{"formula": "GaP (zincblende)", "source": "experimental", "refractive index": 2.9}
{"formula": "KF(H2O)2 (at 589 nm, least principal value, 298 K)", "source": "experimental", "refractive index": 1.3}